Values from experiment

| composition | unit cell, lab-measured |
|---|---|
| CsPb3Bi3Te8 (orthorhombic) | a = 6.374 Å, b = 37.731 Å, c = 4.442 Å |
| KBr (298 K) | a = 6.59 Å |
| NH4NO3 (IV, 298 K) | a = 5.745 Å, b = 5.438 Å, c = 4.942 Å |
| Ta2Hf6O17 (powder, orthorhombic, 293 K) | a = 4.91 Å, b = 5.07 Å, c = 5.24 Å |
| Ca2Y(AsO4)(WO4)2 (I41/a, paraniite-(Y)) | a = 5.135 Å, c = 33.882 Å |
| CeSI (α) | a = 7.33 Å, b = 14.35 Å, c = 7.05 Å |
| SiO2 (P63/mmc, tridymite (high form), 473 K) | a = 5.03 Å, c = 8.22 Å |
| CaSiO3 (wollastonite, triclinic cell) | a = 7.88 Å, b = 7.27 Å, c = 7.07 Å |
| InAlCuO4 (R-3m, YbFe2O4 type) | a = 3.308 Å |
| Ti6O11 (γ, triclinic, nonconventional body-centred cell, 298 K) | a = 5.552 Å, b = 7.126 Å, c = 32.234 Å |
| CaPo (Fm-3m, NaCl type, 298 K) | a = 6.514 Å |
| Rh2Si | a = 5.41 Å, b = 3.93 Å, c = 7.38 Å |
| RbC8 (orthorhombic) | a = 4.926 Å, b = 8.532 Å, c = 22.472 Å |
| LiZnNbO4 (spinel) | a = 6.082 Å, c = 8.403 Å |
| PbSc3C (Pm-3m, cubic antiperovskite) | a = 4.528 Å |
| HfMn (Fd-3m, Ti2Ni type) | a = 11.812 Å |
| K | a = 5.333 Å |
| NbF4 (I4/mmm, tetragonal SnF4 type) | a = 4.08 Å, c = 8.16 Å |
| La0.75Sr0.25CoO3 (R-3c, ceramic, rhombohedral perovskite, nominal composition, oxygen content 3-delta not determined) | a = 5.396 Å, c = 13.294 Å |
| FeVO4(H2O) (schubnelite) | a = 6.59 Å, b = 5.43 Å, c = 6.62 Å |
| Sr4Fe6O13 (ceramic, orthorhombic, air-sintered, >98% phase pure, 298 K) | a = 11.126 Å, b = 18.978 Å, c = 5.586 Å |
| Ba6Yb2Al4O15 (monoclinic) | a = 18.396 Å, b = 5.942 Å, c = 7.899 Å |
| TiO2 (TiO2-II, product of high-pressure synthesis) | a = 4.515 Å, b = 5.497 Å, c = 4.939 Å |
| Li2.67Ba6Sn4.33S16 (cubic) | a = 14.603 Å |
| LuFe10Mo2 (I4/mmm, ThMn12 type) | a = 8.511 Å, c = 4.78 Å |
| BaSi2O5 (orthorhombic) | c = 13.523 Å |
| NaAlSi2O6 (jadeite, natural mineral with minor Ca, Mg, Fe) | a = 9.5 Å, b = 8.61 Å, c = 5.24 Å |
| NaFeBP2O8(H2O)3 (hexagonal) | a = 9.467 Å |
| NbN0.95 (P63/mmc, hexagonal) | a = 2.968 Å, c = 5.535 Å |
| NdRu4B4 (I41/acd, LuRu4B4 type) | a = 7.502 Å, c = 15.053 Å |
| NiTi (B19' martensite) | a = 2.889 Å, b = 4.12 Å, c = 4.622 Å |
| Ti2P (Fe2P type) | a = 6.715 Å, c = 3.462 Å |